Reported measurements

When AlAs (donor, approximate, for Si) is measured, the defect level below the conduction band is 0.07 eV.
Researchers measured Ge (donor, substitutional, for Sb) and found that its defect level below the conduction band is 0.0097 eV.
When Si (ion-implanted impurity, for Pb) is measured, the defect level below the conduction band is 0.17 eV.
Researchers measured Si (amorphous, film, D0 level (D0/D+ transition), undoped hydrogenated a-Si:H, for dangling bond) and found that its defect level below the conduction band is 0.9 eV.
Researchers measured Si (donor, implanted at 625 C, possibly interstitial N, for N) and found that its defect level below the conduction band is 0.14 eV.
Researchers measured Si (acceptor, (-/0) transition, for B interstitial) and found that its defect level below the conduction band is 0.37 eV.
Researchers measured Si (acceptor, attributed to <100> dumbbell, for self-interstitial) and found that its defect level below the conduction band is 0.39 eV.
Researchers measured Si (acceptor, defect configuration uncertain, for Pt) and found that its defect level below the conduction band is 0.25 eV.